Reported measurements

Experiments find that Tm3Fe5O12 (garnet, octahedral site, for Fe, 303 K) has a hyperfine field of 485 kOe.

Experiment gives Fe3C (single magnetic Fe site, for Fe) a hyperfine field of 208 kOe.

Experiments find that Fe75P15C10 (amorphous, average of hyperfine field distribution, for Fe) has a hyperfine field of 230 kOe.

Experiments find that CdCr2S4 (Fd-3m, polycrystal, spinel, isotropic part, for Cd, 4.2 K) has a hyperfine field of 167 kOe.

Experiment gives HoFe2H2 (powder, Fe site with 0 H nearest neighbours, for Fe) a hyperfine field of 226 kOe.

Experiment gives Fe0.5Co0.5Si (P213, B20, spectrum peak, zero applied field, for Co, 1.5 K) a hyperfine field of 14 kOe.

Experiments find that FeOCl (powder, for Fe, 4.2 K) has a hyperfine field of 432 kOe.

Experiments find that Fe3(PO4)2(OH)2(H2O)6 (ferrostrunzite, Fe2+, component S5, for Fe, 5 K) has a hyperfine field of 216 kOe.

Experiments find that Fe3O4 (Fe(III) group, about half the Fe(III) nuclei (A sites), for Fe, 300 K) has a hyperfine field of 500 kOe.

Experiment gives Ni0.98Co0.02 (powder, Co site, dilute Co in Ni, for Co, 298 K) a hyperfine field of 111 kOe.

Experiments find that Fe70Pt10B20 (amorphous, most probable field, low temperature (80 K or below), for Fe) has a hyperfine field of 290 kOe.

Experiments find that Er6Mn23 (average effective field at 166Er, for Er, 4.2 K) has a hyperfine field of 6633 kOe.

Experiments find that Fe2.83O4 (Fe3+ A + B sites, for Fe, 77 K) has a hyperfine field of 517 kOe.

Experiment gives Fe5Sn3 (P63/mmc, B8_2 type, sextet with 36% relative intensity, for Fe, 298 K) a hyperfine field of 171 kOe.

Experiments find that CoO (at Fe2+ probe ions, for Fe, 78 K) has a hyperfine field of 180 kOe.

Experiments find that YFe2 (amorphous, average over Fe sites, extrapolated to 0 K, for Fe) has a hyperfine field of 233 kOe.